formula	refractive index (experimental)
CaSO4 (at 589 nm, anhydrite, least principal value, 298 K)	1.569
Be3Al2Si6O18 (at 589 nm, beryl, synthetic emerald, greatest principal value)	1.565
HfO2 (film, at 303.3 nm)	2.064
ZnMnFe3(PO4)3(OH)2(H2O)9 (Pbcm, at 589 nm, schoonerite, middle principal value)	1.652
PbCO3 (at 589 nm, cerussite, greatest principal value)	2.08
MgAl22O34 (at 589 nm, beta alumina, along c)	1.629
CaSiO3 (at 589 nm, wollastonite, middle principal value)	1.63
FeO(OH) (at 589 nm, lepidocrocite (γ), anisotropic crystal)	2.2
Mn4Mg(AsO4)2(OH)4(H2O)4 (at 589 nm, akrochordite, least principal value)	1.672
LaF3 (film, at 248 nm)	1.65
CaSnOSiO4 (at 589 nm, least principal value)	1.765
KO2 (α, tetragonal)	1.45
Be3Al2Si6O18 (P6/mcc, at 589 nm, beryl (emerald), in the basal plane)	1.583
W (at 1460 nm, 298 K)	2.8
CaMoO4 (I41/a, in the basal plane)	1.967
CaF2 (at 225.4 nm)	1.47
TlBr0.42I0.58 (at 2000 nm, KRS-5)	2.37
Ca2Al4Si12O32(H2O)10 (P21/m, at 589 nm, goosecreekite, greatest principal value)	1.502
Na2CoCl4 (at 589 nm, least principal value)	1.55
ZrSiO4 (I41/amd, at 589 nm, zircon, high (undamaged) zircon, along c)	1.98
CaSO4 (anhydrite)	1.575
Na5Al3F14 (at 589 nm, chiolite, greatest principal value)	1.349
Cs2SO4 (at 589 nm)	1.56
CoErF5 (at 589 nm, least principal value)	1.546
Na0.784Ca0.216Al1.216Si2.784O8 (at 589 nm, low plagioclase (oligoclase), middle principal value)	1.5431
Na2Co(SCN)4(H2O)8 (P42/n, at 589 nm, julienite, along c)	1.645
Ge (at 10600 nm, rounded nominal value)	4
SiO2 (at 589 nm, quartz, birefringent crystal, 293 K)	1.544
SiO2 (at 500 nm, α-quartz, in the basal plane, 298 K)	1.549
SiO2 (amorphous, at 1725 nm, fiber core)	1.442
C (Fd-3m, diamond)	2.47
Na0.2Ca0.8Al1.8Si2.2O8 (at 589 nm, plagioclase (bytownite), high-temperature, greatest principal value)	1.5765